Values from experiment

Researchers measured Mg0.845Fe0.152SiO3 (orthorhombic pyroxene, 298 K) and found that its elastic constant C23 is 49.6 GPa.
When Mn2SiO4 (300 K) is measured, the elastic constant C23 is 91.7 GPa.
When FeSO4(H2O)7 (monoclinic, unique axis along z) is measured, the elastic constant C23 is 17.2 GPa.
Researchers measured MgSiO3 (enstatite, 298 K) and found that its elastic constant C23 is 53 GPa.
When Fe2SiO4 (fayalite (olivine), 298 K) is measured, the elastic constant C23 is 92 GPa.
Researchers measured FeSO4(H2O)7 (monoclinic, monoclinic, unique axis along z) and found that its elastic constant C23 is 17.2 GPa.
Researchers measured SbSI (paraelectric phase I, listed as constant-D stiffness, paraelectric phase, 295 K) and found that its elastic constant C23 is 15.8 GPa.
When MgSiO3 (protoenstatite, 298 K) is measured, the elastic constant C23 is 70 GPa.
Researchers measured Ba2NaNb5O15 (orthorhombic, constant electric field) and found that its elastic constant C23 is 52 GPa.
Researchers measured Bi2ZnB2O7 (orthorhombic, 298 K) and found that its elastic constant C23 is 69 GPa.
When MgSiO3 (orthorhombic perovskite, orthorhombic axes, Pbnm setting, 298 K) is measured, the elastic constant C23 is 139 GPa.
Researchers measured Mg1.86Fe0.14SiO4 (olivine, 298 K) and found that its elastic constant C23 is 75.6 GPa.
When BaSO4 (barite, 298 K) is measured, the elastic constant C23 is 28.9 GPa.
Researchers measured Mg2SiO4 (wadsleyite (β), 298 K) and found that its elastic constant C23 is 105 GPa.
Researchers measured Mg0.845Fe0.155SiO3 (bronzite (orthopyroxene), 84.5 percent MgSiO3) and found that its elastic constant C23 is 50 GPa.
Researchers measured Mn2SiO4 (olivine, 298 K) and found that its elastic constant C23 is 92 GPa.